Reported measurements

Ti4O7 (P-1, room-temperature triclinic, average over Ti(2) octahedron, for Ti-O, 298 K) | measured | bond length 2.006 Å